Reported measurements

compound, source, heat capacity [J/(mol K)]
CoSi (298.15 K), measured, 44.335
K2CO3 (298 K), measured, 116